Q: What activation energy of diffusion has been measured for Mo (for W)?
A: 4.7701 eV.

Q: What activation energy of diffusion has been measured for Ta (bcc, dilute limit, middle of three temperature ranges, for H)?
A: 0.136 eV.

Task: give the experimental result for Ag (fcc, for Cu).
Answer: activation energy of diffusion 2 eV

Q: What activation energy of diffusion has been measured for Fe (Im-3m, α, for C, 203 to 673 K)?
A: 0.87207 eV.

Q: What activation energy of diffusion has been measured for Ag (vacancy mechanism, for He, 775 to 1075 K)?
A: 1.5 eV.

Q: What activation energy of diffusion has been measured for W (for Th)?
A: 5.3 eV.

Task: give the experimental result for Si3N4 (amorphous, for Na).
Answer: activation energy of diffusion 2 eV

Task: give the experimental result for V (dilute limit, for D).
Answer: activation energy of diffusion 0.073 eV